Values from experiment

composition	unit cell (measured)
PuO (Fm-3m, NaCl type)	a = 4.959 Å
Cu0.5Fe1.5RhS4 (Fd-3m, spinel)	a = 9.8 Å
InSe (δ-4H, undoped, melt-grown)	c = 33 Å
Cs2Th(MoO4)3	a = 5.257 Å, b = 9.734 Å, c = 26.847 Å